[measured] CeO2 (bulk): static permittivity = 26
[measured] BaTiO3 (film, 140 nm thick film on LiNbO3-buffered Pt/TiOx/SiO2/Si): static permittivity = 340